Values from experiment

## SiO2 (quartz, recommended values, high purity, in the basal plane, 200 K)
Measured results
thermal conductivity: 0.095 W/(cm K)

## CdTe (approximate plateau value, 473 to 973 K)
Measured results
thermal conductivity: 0.035 W/(cm K)

## NbC (NaCl type)
Measured results
thermal conductivity: 0.14 W/(cm K)

## C (Fd-3m, diamond, natural, type IIa (nearly nitrogen-free), 293 K)
Measured results
thermal conductivity: 26 W/(cm K)

## CrSi (polycrystal, 573 K)
Measured results
thermal conductivity: 0.133 W/(cm K)

## Ce2S3 (resolidified from melt, 300 K)
Measured results
thermal conductivity: 0.006 W/(cm K)

## Y (P63/mmc, hcp)
Measured results
thermal conductivity: 0.138 W/(cm K)

## La (α, hexagonal)
Measured results
thermal conductivity: 0.14 W/(cm K)